Laboratory data

Q: What electronic permittivity has been measured for Mg(OH)2 (P-3m1, brucite, square of measured refractive index, along c)?
A: 2.5.

Task: give the experimental result for GaN (P63mc, wurtzite).
Answer: electronic permittivity 5.4

Task: give the experimental result for RbBr (at 589 nm, at sodium D line, not extrapolated to infinite wavelength).
Answer: electronic permittivity 2.411

Q: What electronic permittivity has been measured for InN (from refractive index squared)?
A: 8.4.